formula, source, unit cell
La(CO3)(OH) (hydroxylbastnäsite), experimental, "a = 21.891 Å, b = 12.639 Å, c = 10.047 Å"
Mo2S3 (monoclinic), experimental, "a = 6.092 Å, b = 3.208 Å, c = 8.633 Å"
NaInBP2O8(OH) (monoclinic), experimental, a = 5.177 Å
K2CdFe(NO2)6 (J2_1 or related type), experimental, a = 10.17 Å
MgO (cubic), experimental, a = 4.205 Å
"Fe1.5Cr0.5Nb (P63/mmc, powder, C14)", experimental, "a = 4.864 Å, c = 7.948 Å"
"CaGa2 (P6/mmm, C32)", experimental, "a = 4.325 Å, c = 4.327 Å"
"Pb(Ni0.3333Sb0.6667)0.02(Zr0.50Ti0.50)0.98O3 (powder, tetragonal perovskite, calcined powder, coexisting rhombohedral phase)", experimental, "a = 4.028 Å, c = 4.129 Å"